Measurements on Ni3Sn4 yield a Young's modulus of 135.3 GPa.
By experiment, one obtains for Cu (approximate value) a Young's modulus of 123 GPa.
Measurements on Mg (373 K) yield a Young's modulus of 44.8 GPa.
By experiment, one obtains for Tl (P63/mmc, hcp) a Young's modulus of 7.94 GPa.
Measurements on Ho (hexagonal) yield a Young's modulus of 64.8 GPa.
By experiment, one obtains for SiO2 (amorphous, bulk reference value) a Young's modulus of 73 GPa.
Measurements on Al2O3 (whiskers, along their axis) yield a Young's modulus of 430 GPa.
By experiment, one obtains for Al a Young's modulus of 72.57 GPa.
By experiment, one obtains for La (298 K) a Young's modulus of 36.6 GPa.
Measurements on SiC (β, whisker) yield a Young's modulus of 490 GPa.
Measurements on CdTe (bulk sample) yield a Young's modulus of 41.3 GPa.
Measurements on (ZrO2)0.98(Y2O3)0.02 (ceramic, pulsed current sintered 1500 C 1 min, 99.1% dense, minor Al2O3) yield a Young's modulus of 209 GPa.